Experimental results

Cs4Al4Si9O26(H2O) (at 589 nm, pollucite, single value) | experimental | refractive index 1.52